Values from experiment

| composition | heat of fusion [kcal/mol], measured |
|---|---|
| K | 0.532 |
| NO2 (solid) | 1.753 |
| H2O (ice I) | 1.437 |
| TiBr4 | 3.1 |
| SO3 (β) | 2.9 |
| Co2SiO4 | 24 |
| Cr | 4.6 |
| Na (371 K) | 0.63 |